Reported measurements

By experiment, one obtains for CdS (hexagonal, 298 K) a formation enthalpy of -144.3 kJ/mol.
Measurements on S (β monoclinic, relative to rhombic sulfur, 298 K) yield a formation enthalpy of 0.33 kJ/mol.
Measurements on BeF2 (298 K) yield a formation enthalpy of -1051.9 kJ/mol.
Measurements on NiS2 yield a formation enthalpy of -130 kJ/mol.